{"formula": "Fe2P (298 K)", "source": "experimental", "heat capacity [J/(mol K)]": 74.99}
{"formula": "Sn", "source": "experimental", "heat capacity [J/(mol K)]": 27.93}
{"formula": "CuAl2 (mean over 17-100 C, 290 to 373 K)", "source": "experimental", "heat capacity [J/(mol K)]": 73.56}
{"formula": "As (metallic, 301 K)", "source": "experimental", "heat capacity [J/(mol K)]": 24.2}
{"formula": "Al (mean over range, 273 to 373 K)", "source": "experimental", "heat capacity [J/(mol K)]": 24.7}
{"formula": "Co (293 K)", "source": "experimental", "heat capacity [J/(mol K)]": 24.41}
{"formula": "I2 (orthorhombic)", "source": "experimental", "heat capacity [J/(mol K)]": 55.8}
{"formula": "Ba(ClO3)2(H2O) (mean over range, 289 to 320 K)", "source": "experimental", "heat capacity [J/(mol K)]": 211}
{"formula": "ZnO (P63mc, wurtzite, 298 K)", "source": "experimental", "heat capacity [J/(mol K)]": 41.1}
{"formula": "ZnTe", "source": "experimental", "heat capacity [J/(mol K)]": 46.44}
{"formula": "S (α (orthorhombic), 298.15 K)", "source": "experimental", "heat capacity [J/(mol K)]": 22.64}
{"formula": "NiF2 (298.15 K)", "source": "experimental", "heat capacity [J/(mol K)]": 64.03}
{"formula": "Mg (mean over 0-100 C, 273 to 373 K)", "source": "experimental", "heat capacity [J/(mol K)]": 24.93}
{"formula": "FeS (298 K)", "source": "experimental", "heat capacity [J/(mol K)]": 51}
{"formula": "BeO (ceramic, 99.5% BeO, density 2.80 g/cm3)", "source": "experimental", "heat capacity [J/(mol K)]": 26.2}
{"formula": "Au (298.15 K)", "source": "experimental", "heat capacity [J/(mol K)]": 25.32}
{"formula": "H2O (ice, 273 K)", "source": "experimental", "heat capacity [J/(mol K)]": 36.75}
{"formula": "Mg48Si34O85(OH)62 (antigorite, smoothed fit to calorimetric data, 298 K)", "source": "experimental", "heat capacity [J/(mol K)]": 4435.1}
{"formula": "Cd (hcp, 298 K)", "source": "experimental", "heat capacity [J/(mol K)]": 25.7}
{"formula": "CsI (Pm-3m, B2, 298.15 K)", "source": "experimental", "heat capacity [J/(mol K)]": 52.6}
{"formula": "K2CuCl4(H2O)2", "source": "experimental", "heat capacity [J/(mol K)]": 253.22}
{"formula": "CdO (Fm-3m, rock-salt, 298 K)", "source": "experimental", "heat capacity [J/(mol K)]": 43.46}
{"formula": "UO2 (298 K)", "source": "experimental", "heat capacity [J/(mol K)]": 63.71}
{"formula": "Rh (fcc, 273 K)", "source": "experimental", "heat capacity [J/(mol K)]": 25.36}